Al2Si2O5(OH)4 (kaolinite, 298 K) | experimental | density 2.6 g/cm³
Mg2SiO4 (wadsleyite (beta), anhydrous) | experimental | density 3.474 g/cm³